Laboratory data

KBr (Fm-3m, rock-salt) was studied experimentally, and its melting point equals 742 °C.